Values from experiment

Experiment gives Ba3Nd2Ti2Nb2O15 (ceramic, microwave frequency) a static permittivity of 46.8.
Experiments find that AgGaS2 (clamped, in the basal plane) has a static permittivity of 10.
Experiment gives Ge (amorphous) a static permittivity of 18.5.
Experiment gives ZnS a static permittivity of 8.37.
Experiments find that Dy2MgTiO6 (ceramic, at 10 GHz) has a static permittivity of 23.
Experiments find that CaWO4 (ceramic, microwave, sintered with bismuth borate aid at 850 C) has a static permittivity of 8.7.
Experiments find that Ba0.917Ca0.083TiO3 (ceramic, poled, free; 95 wt% BaTiO3, 5 wt% CaTiO3, along c, 298 K) has a static permittivity of 1200.
Experiment gives ZnO (average) a static permittivity of 9.8.
Experiments find that Hg0.81Cd0.19Te (77 K) has a static permittivity of 17.
Experiment gives GaN (P63mc, wurtzite, along c) a static permittivity of 10.4.
Experiments find that AlN (ceramic, at 1 MHz, commercial substrate) has a static permittivity of 8.6.
Experiments find that SiO2 (amorphous, film, reactively sputtered) has a static permittivity of 3.8.
Experiment gives SiC (alpha, 300 K) a static permittivity of 10.2.
Experiments find that CaTeO3 (ceramic, at 10 GHz) has a static permittivity of 17.4.
Experiment gives Sr2NaNb5O15 (tetragonal tungsten bronze, along c) a static permittivity of 2000.
Experiment gives BaNd0.8Sm1.2Ti5O14 (ceramic, at microwave frequencies) a static permittivity of 68.8.